formula, source, thermal conductivity [W/(m K)]
"Mo (99.84% pure, 293 K)", measured, 138
"PbS (Fm-3m, rocksalt, 115 K)", measured, 5.7
"Tb (polycrystal, 173.2 K)", measured, 11
"SiO2 (quartz, in the basal plane, 273 K)", measured, 7.243